Experimental results

B (β (rhombohedral)) | experimental | band gap 1.6 eV
Cs2AgBiBr6 (Fm-3m, double perovskite, indirect) | experimental | band gap 1.95 eV
AgInSe2 (I-42d, chalcopyrite, direct) | experimental | band gap 1.24 eV
LuPO4 (approximate value) | experimental | band gap 8.27 eV